formula	refractive index (measured)
CeO2 (film, at 550 nm, ion-beam-assisted deposition, substrate at 300 C)	2.49
Fe (at 443 nm)	2.12
Al2O3 (at 589 nm, iota, orthorhombic, average index)	1.604
LiNbO3 (at 1064.2 nm, Li-rich, Li/Nb = 0.996, vapour transport equilibrated, in the basal plane, 298 K)	2.2339
ZnS (F-43m, at 589 nm, sphalerite)	2.42
CsIn(SO4)2(H2O)12 (at 589 nm)	1.4652
MgSO4(H2O)7 (P212121, at 431 nm, epsomite, greatest principal value)	1.4694
Ba2Al2O5(H2O)5 (at 589 nm, greatest principal value)	1.676
ZrO2 (at 589 nm, middle principal value)	2.19
SiC (moissanite, synthetic gemstone)	2.65
Ba2NaNb5O15 (at 633 nm, in the basal plane)	2.32
C (Fd-3m, at 226.5 nm, diamond)	2.7151
Ca(NO3)2(H2O)4 (at 589 nm)	1.498
Cu(UO2)2(PO4)2(H2O)8 (at 589 nm, metatorbernite, natural mineral, along c)	1.625
KCl (at 1064 nm)	1.479
Mg2Al3Si5AlO18 (at 589 nm, cordierite, least principal value)	1.52